{"formula": "Co (P63/mmc, hcp)", "source": "measured", "elastic constant C33 [GPa]": 373.6}
{"formula": "Sc", "source": "measured", "elastic constant C33 [GPa]": 107}
{"formula": "KAl3Si3O10(OH)2 (muscovite, treated as hexagonal)", "source": "measured", "elastic constant C33 [GPa]": 54.9}
{"formula": "Al2O3 (300 K)", "source": "measured", "elastic constant C33 [GPa]": 500.8}
{"formula": "Sn (tetragonal, adiabatic, 468 K)", "source": "measured", "elastic constant C33 [GPa]": 116.2}
{"formula": "Mg2SiO4 (forsterite (olivine), 298 K)", "source": "measured", "elastic constant C33 [GPa]": 235}
{"formula": "FeCl3C6.87 (stage 1 graphite intercalation compound, from HOPG)", "source": "measured", "elastic constant C33 [GPa]": 15.8}
{"formula": "CaFeSi2O6 (hedenbergite, 298 K)", "source": "measured", "elastic constant C33 [GPa]": 249}
{"formula": "AgI (P63mc, wurtzite, 298 K)", "source": "measured", "elastic constant C33 [GPa]": 35.4}
{"formula": "ZnO (hexagonal, class 6mm)", "source": "measured", "elastic constant C33 [GPa]": 210.9}
{"formula": "LiTaO3 (constant electric field, 298 K)", "source": "measured", "elastic constant C33 [GPa]": 271}
{"formula": "SiO2 (P3121, α-quartz, constant electric field, 298 K)", "source": "measured", "elastic constant C33 [GPa]": 107.1}
{"formula": "Co2SiO4 (olivine, 298 K)", "source": "measured", "elastic constant C33 [GPa]": 234.2}
{"formula": "H2O (ice (hexagonal))", "source": "measured", "elastic constant C33 [GPa]": 14.7}
{"formula": "SiC (hexagonal)", "source": "measured", "elastic constant C33 [GPa]": 565}
{"formula": "BaTiO3 (tetragonal, constant electric field, 298 K)", "source": "measured", "elastic constant C33 [GPa]": 165}
{"formula": "Zn (hexagonal)", "source": "measured", "elastic constant C33 [GPa]": 68.8}
{"formula": "Ru (P63/mmc, hcp, 573 K)", "source": "measured", "elastic constant C33 [GPa]": 600.6}
{"formula": "Te", "source": "measured", "elastic constant C33 [GPa]": 71}
{"formula": "C4KHg", "source": "measured", "elastic constant C33 [GPa]": 23}
{"formula": "Mg (P63/mmc, hcp, 298 K)", "source": "measured", "elastic constant C33 [GPa]": 61}
{"formula": "Mg1.8Fe0.2SiO4 (olivine, 1100 K)", "source": "measured", "elastic constant C33 [GPa]": 206.6}
{"formula": "KH2AsO4 (tetragonal, 293 K)", "source": "measured", "elastic constant C33 [GPa]": 48.24}
{"formula": "LiNbO3 (trigonal, 3m)", "source": "measured", "elastic constant C33 [GPa]": 245}